By experiment, one obtains for W2C (hcp, in equilibrium with WC) a unit cell of a = 2.99 Å, c = 4.72 Å.

Measurements on CuDy3SiSe7 (hexagonal) yield a unit cell of a = 10.28 Å.